Measured properties

Researchers measured K2Si4O9(H2O) (orthorhombic) and found that its refractive index is 1.5.

When SiO2 (amorphous, at 587.6 nm, quartz amorphised by neutron irradiation, 1.5e20 cm-2) is measured, the refractive index is 1.5.

When KCl (at 508.5 nm, 296 K) is measured, the refractive index is 1.5.

Researchers measured Ge (infrared optical material) and found that its refractive index is 4.

When K2Pt(NO2)4Cl2 (isomer with Cl trans to NO2, middle principal value) is measured, the refractive index is 1.8.

Researchers measured KAl3Si3O10(OH)F (at 589 nm, mica, middle principal value) and found that its refractive index is 1.6.

Researchers measured SiO2 (amorphous, at 1000 nm, fused silica) and found that its refractive index is 1.5.

When Al2Be3Si6O18 (P6/mcc, at 589 nm, beryl, light green emerald, in the basal plane) is measured, the refractive index is 1.6.